| compound | heat of fusion [kJ/mol], measured |
|---|---|
| Na3AlF6 | 114 |
| LiBH4 (P63mc, hexagonal HT phase) | 7.6 |
| Sc (cubic) | 14.1 |
| Sb | 20.4 |
| Xe (Fm-3m, fcc) | 2.3 |
| InCl | 9.2 |
| SO3 (α) | 25.5 |
| Gd (cubic) | 10.05 |
| ZrF4 (monoclinic) | 64.22 |
| KBO2 (R-3c) | 31.38 |
| Co | 17.17 |
| Re2O7 (orthorhombic) | 64.02 |
| RbI | 22.05 |
| Na2S | 19.2 |
| CrCl2 (Pnnm, orthorhombic) | 32.2 |
| Hg (solid) | 2.307 |